Experimental results

CaBe2(PO4)2 (P21/c, at 589 nm, hurlbutite, greatest principal value) by measurement -> refractive index 1.604